Experimental results

- K0.44Na0.52Li0.04Nb0.86Ta0.10Sb0.04O3 (ceramic, <100> oriented ceramic): piezoelectric coefficient d33 (measured) 416 pC/N